By experiment, one obtains for RbF (long-wavelength limit, n infinity) a refractive index of 1.4. By experiment, one obtains for Li2Si2O5 (at 589 nm, low-temperature form, greatest principal value) a refractive index of 1.6. Measurements on (NH4)2Co(SO4)2(H2O)6 (at 623 nm, middle principal value) yield a refractive index of 1.5. Measurements on SrAl3(PO4)(SO4)(OH)6 (at 589 nm, svanbergite, single value) yield a refractive index of 1.6. By experiment, one obtains for Na3Fe(SO4)3(H2O)3 (at 589 nm, in the basal plane) a refractive index of 1.6. By experiment, one obtains for BN (at 589 nm, hexagonal graphite-type, along c) a refractive index of 1.7. By experiment, one obtains for Zn (at 589.3 nm) a refractive index of 1.9. By experiment, one obtains for MgSiO3 (at 589 nm, orthorhombic perovskite, least principal value) a refractive index of 1.7.